Values from experiment

When GaAs (stoichiometric, facet-free, 300 K) is measured, the density is 5.3165 g/cm³.

Researchers measured MnGaF5 (Cmmm, α, MnCrF5 type, 297 K) and found that its density is 4.09 g/cm³.

When Al23O27N5 (ceramic, γ-AlON (spinel), sintered, 99.7% dense, 0.5 wt% Y2O3 additive) is measured, the density is 3.68 g/cm³.

When K2B4O7(H2O)4 (orthorhombic) is measured, the density is 1.94 g/cm³.

Researchers measured Ta (extrapolated to 0 K, 0 K) and found that its density is 16.696 g/cm³.

Researchers measured CuAlGeSe4 (tetragonal, experimental density) and found that its density is 4.75 g/cm³.

Researchers measured Hf (printed as specific gravity) and found that its density is 13.3 g/cm³.

When MgAl2O4 (Fd-3m, spinel, specific gravity, natural gem mineral) is measured, the density is 3.6 g/cm³.

Researchers measured Mn3Al2Si3O12 (Ia-3d, spessartine garnet, natural mineral, typical average) and found that its density is 4.17 g/cm³.

Researchers measured Ba(BrO3)2(H2O)1 (monoclinic, 298 K) and found that its density is 3.99 g/cm³.

Researchers measured Pb1.17Bi1.83S3.74Cl0.17Se0.09 (chlorine-bearing galenobismutite, orthorhombic, calculated from X-ray cell) and found that its density is 7.1 g/cm³.

When RbAg4I5 is measured, the density is 5.38 g/cm³.

When UOTe (tetragonal) is measured, the density is 10.55 g/cm³.

Researchers measured MgSO4(H2O)7 (P212121, epsomite) and found that its density is 1.678 g/cm³.

Researchers measured Si3N4 (β) and found that its density is 3.21 g/cm³.

When La0.3Sr0.7Al0.65Ta0.35O3 is measured, the density is 6.74 g/cm³.